Laboratory data

When (TaNb)21(HfZrTi)26 (film, bcc, sputtered, nominal composition) is measured, the superconducting temperature is 5.6 K.

Researchers measured Hg (solid, resistance vanishes slightly below this temperature) and found that its superconducting temperature is 4.2 K.

Researchers measured Nb3Ge (disordered by irradiation to 6.5e19 n/cm2, partly amorphous) and found that its superconducting temperature is 3.4 K.

When Cr (film, ion-beam sputtered with Xe, gas incorporated) is measured, the superconducting temperature is 1.5 K.

Researchers measured FeSe (P4/nmm, powder, PbO-type, non-intercalated FeSe remaining in lithium-ethylenediamine-intercalated sample) and found that its superconducting temperature is 8 K.

When Hg0.8V0.2Ba2CuO4.3 (1201, midpoint, as synthesised) is measured, the superconducting temperature is 89 K.

When KRb2C60 (Fm-3m, fcc) is measured, the superconducting temperature is 27 K.

When YBa2(Cu0.93Zn0.07)3O7 (ceramic) is measured, the superconducting temperature is 20 K.

Researchers measured Tl0.5Pb0.5Sr2CuO5 (P4/mmm, tetragonal) and found that its superconducting temperature is 60 K.

When Mo is measured, the superconducting temperature is 0.95 K.

Researchers measured Be (bulk, at one atmosphere) and found that its superconducting temperature is 0.026 K.

When V3Ir (Pm-3n, A15, highest reported at stoichiometric composition) is measured, the superconducting temperature is 0.1 K.

Researchers measured MgB2 (polycrystal, transition midpoint, approximate) and found that its superconducting temperature is 39 K.

Researchers measured FeSe0.5Te0.5 (film, onset, epitaxial film on oxide substrate) and found that its superconducting temperature is 17 K.

When Ta (zero field) is measured, the superconducting temperature is 4.5 K.

Researchers measured Mo0.23Re0.77 (I-43m, A12) and found that its superconducting temperature is 9.25 K.

Researchers measured Ba0.72K0.28Fe2As2 and found that its superconducting temperature is 30 K.

When Ti (hexagonal, zero magnetic field) is measured, the superconducting temperature is 0.39 K.

When Ta (wire sample) is measured, the superconducting temperature is 4.495 K.

When Ga (bulk) is measured, the superconducting temperature is 1.09 K.

When Li0.8Ti2.2O4 (Fd-3m, spinel) is measured, the superconducting temperature is 11.2 K.

When Tl2Ba2CaCu2O8 (film, 2212, highest reached) is measured, the superconducting temperature is 107 K.

When Al (film, evaporated onto cold substrate, highly disordered) is measured, the superconducting temperature is 4.2 K.

Researchers measured Ba0.4Y0.6Mo6S8 (polycrystal, Chevrel phase, hot-pressed, nominal composition) and found that its superconducting temperature is 2.24 K.